## TiCo3 (Pm-3m, ordered fcc CuAu3 type, incongruent, peritectic)
Experimental results
melting point: 1210 °C

## Ta0.8Zr0.2C (solid solution, melting maximum)
Experimental results
melting point: 3940 °C